Values from experiment

CaF2 (for F) | experimental | vacancy migration energy 0.42 eV
ZnS (singly charged vacancy, for Zn) | experimental | vacancy migration energy 1.04 eV
KBr (anion vacancy, migration enthalpy, for Br) | experimental | vacancy migration energy 0.92 eV
Al (fcc) | experimental | vacancy migration energy 0.56 eV
RbCl (undoped, from ionic conductivity analysis, for Cl) | experimental | vacancy migration energy 0.73 eV
AgCl (Fm-3m, rocksalt, Cd-doped crystals, Debye-Hückel corrected, for Ag) | experimental | vacancy migration energy 0.27 eV
Al (single vacancy, approximate, after quenching) | experimental | vacancy migration energy 0.6 eV
Si (one of three charge states, unassigned, for Si) | experimental | vacancy migration energy 0.18 eV
Au (single vacancy) | experimental | vacancy migration energy 0.82 eV
NaCl (cation vacancy, migration enthalpy, for Na) | experimental | vacancy migration energy 0.65 eV
KCl (for K) | experimental | vacancy migration energy 0.85 eV
KBr (cation vacancy motion enthalpy, for K) | experimental | vacancy migration energy 0.6 eV
KCl (single vacancy mechanism, for Cl) | experimental | vacancy migration energy 0.87 eV
Pt (fcc) | experimental | vacancy migration energy 1.42 eV
Bi4Ti3O12 (ceramic, annealed in reducing atmosphere, relaxation activation energy, for O) | experimental | vacancy migration energy 0.7 eV
Ni (Fm-3m, fcc) | experimental | vacancy migration energy 1.32 eV